Experiment gives Al2O3 (ceramic, hR10, >99% purity) a density of 3.94 g/cm³.

Experiment gives Fe2O3 (maghemite (γ)) a density of 4.88 g/cm³.